## SrCO3 (strontianite, given as specific gravity)
Experimental results
density: 3.8 g/cm³

## Y3Al5O12 (Ia-3d, garnet)
Experimental results
density: 4.5 g/cm³

## CaB3O5(OH) (P21/c, fabianite, X-ray density)
Experimental results
density: 2.8 g/cm³

## Na2SeO4(H2O)10
Experimental results
density: 1.6 g/cm³

## Ba7In8Sb8 (hexagonal, calculated from lattice parameters, 120 K)
Experimental results
density: 6.4 g/cm³

## CoPt
Experimental results
density: 16 g/cm³

## Os (specific gravity relative to water)
Experimental results
density: 22 g/cm³

## Bi
Experimental results
density: 9.9 g/cm³

## Y3Al5O12 (Ia-3d, doped with about 1 at.% Nd)
Experimental results
density: 4.5 g/cm³

## SrLu2Se4 (Pnma, CaFe2O4 type)
Experimental results
density: 6.7 g/cm³

## AgFe3(SO4)2(OH)6 (argentojarosite, specific gravity of mineral)
Experimental results
density: 3.6 g/cm³

## Gd3Ga5O12 (Ia-3d, garnet, from specific gravity)
Experimental results
density: 7 g/cm³

## ZrBe13 (given as specific gravity)
Experimental results
density: 2.7 g/cm³

## K6V10O28(H2O)10 (P-1, calculated from X-ray cell)
Experimental results
density: 2.6 g/cm³

## CaAl2Si2O8(H2O)4 (gismondine, natural mineral, some K for Ca)
Experimental results
density: 2.3 g/cm³

## CaF2 (Fm-3m, fluorite, specific gravity of natural gem)
Experimental results
density: 3.2 g/cm³

## Zn3Sb2 (orthorhombic)
Experimental results
density: 6.3 g/cm³

## Sm4Ge3S12 (hexagonal, X-ray density)
Experimental results
density: 4.7 g/cm³

## In (solid, listed as near melting point)
Experimental results
density: 7.3 g/cm³

## Y
Experimental results
density: 4.4 g/cm³

## N2 (P63/mmc, β, hcp, 45 K)
Experimental results
density: 0.98 g/cm³

## Rb10Zn4Sn4S17 (cubic, X-ray density)
Experimental results
density: 3.4 g/cm³

## UPt3 (P63/mmc, DO19 type, X-ray density)
Experimental results
density: 19 g/cm³

## Fe2Al2(UO2)2(PO4)4(SO4)(OH)2(H2O)20 (coconinoite)
Experimental results
density: 2.7 g/cm³

## HgTe (F-43m, coloradoite, natural mineral, specific gravity)
Experimental results
density: 8.1 g/cm³

## CO (β, 65 K)
Experimental results
density: 0.93 g/cm³

## Si3N4 (ceramic, pressureless sintered, 0.01% open porosity)
Experimental results
density: 3.2 g/cm³

## Zn (specific gravity 60F/60F)
Experimental results
density: 7.1 g/cm³

## Be (polycrystal, hot-pressed mirror blank)
Experimental results
density: 1.9 g/cm³

## Ag9SbS6 (polybasite, synthetic, copper-free, specific gravity)
Experimental results
density: 6.4 g/cm³

## KF (298 K)
Experimental results
density: 2.5 g/cm³

## PbBr2 (Pnma)
Experimental results
density: 6.7 g/cm³